Measured properties

When MoO3(H2O) (α (white molybdic acid), terminal oxygen Ot1, for Mo-O) is measured, the bond length is 1.7 Å.
Researchers measured NbB (within boron zigzag chain, for B-B) and found that its bond length is 1.9 Å.
Researchers measured MoAlP2O9 (P4/ncc, for Al-O) and found that its bond length is 1.7 Å.
Researchers measured Na4NpO5 (I4/m, β, shorter bond (4x), for Np-O) and found that its bond length is 2.1 Å.
When TiO2 (P42/mnm, rutile, shorter of two Ti-O distances, for Ti-O) is measured, the bond length is 1.9 Å.
Researchers measured Cu2P4O12 (short equatorial bonds of elongated CuO6 octahedron, for Cu-O) and found that its bond length is 1.9 Å.
Researchers measured NH4ClO4 (orthorhombic, for Cl-O) and found that its bond length is 1.4 Å.
When Na2Al2Si3O10(H2O)2 (natrolite, mean over T2 tetrahedron, for Si-O) is measured, the bond length is 1.6 Å.